Values from experiment

compound	refractive index (experimental)
ZnS (film, approximate value, antireflection coating)	2.33
CaB3O3(OH)5(H2O)4 (at 589 nm, inyoite, middle principal value)	1.51
LiNbO3 (at 587.56 nm, grown from congruent melt, Li/Nb = 0.946, along c, 297.5 K)	2.2147
SiO2 (at 589 nm, low-temperature quartz, along c)	1.553
Si3O6(H2O) (at 589 nm, silhydrite)	1.466
ZnS (film, at 632.8 nm, rf-sputtered)	2.55
As8Se92 (amorphous)	2.48
YAl3(BO3)4 (at 404.7 nm, Nd-doped (NYAB), along c)	1.7192